Values from experiment

compound & method & superconducting temperature [K] \\
\hline
PbMo6S8 (ceramic, Chevrel phase, approximate value, zero field) & experiment & 13 \\
Nb3Pt (Pm-3n, A15, annealed at 900 C, order parameter 1.00) & experiment & 10.9 \\
Ga (highest-Tc crystalline phase) & experiment & 7.85 \\
Ce0.9La0.1CoIn5 (onset, nominal La concentration, zero field) & experiment & 1.3 \\
LaO0.9F0.1FeAs & experiment & 26 \\
Sn (I41/amd, tI4 Sn type) & experiment & 3.7 \\
V3Si (Pm-3n, polycrystal, A15, nominal 25.75 at.% Si, arc-cast) & experiment & 16.8 \\
Rh2Sr (C15) & experiment & 6.2 \\
Bi (amorphous, film, vapor-quenched film) & experiment & 6 \\
Tl2Ba2CuO5.99 (tetragonal Tl-2201, prepared under 100 atm He or Ar; oxygen content approximate, from weight gain) & experiment & 91.8 \\
ThRh4B4 (tP18 (CeCo4B4 type)) & experiment & 4.3 \\
C (Fd-3m, polycrystal, diamond, heavily boron-doped, onset, approximate, high-pressure high-temperature grown) & experiment & 4 \\
AgBi2 & experiment & 3 \\
Tl & experiment & 2.38 \\
YBa2Cu3O7 (film, zero resistance, polycrystalline laser-ablated 0.3 um film on sapphire) & experiment & 82 \\
Mo2C (β (hexagonal), CVD-grown two-dimensional crystal, disordered carbon sites) & experiment & 5.2 \\
K3Ba3C60 (bcc) & experiment & 5.6 \\
W2C (P63/mmc, L'3 type, hexagonal) & experiment & 2.74 \\
Tl2Ba2Ca2Cu3O10 (Tl 2223) & experiment & 125 \\
Ta4.3Au (Pm-3n, A15) & experiment & 0.58 \\
Ti0.6Nb0.4 & experiment & 9 \\
Zr0.77Rh0.23 (amorphous, liquid-quenched noncrystalline foil) & experiment & 4.1 \\
Nb3Ge (Pm-3n, film, A15 (β-W), approximate, polycrystalline film grown on Nb3Ir) & experiment & 22 \\
Nb3Sn (Pm-3n, A15) & experiment & 17.9 \\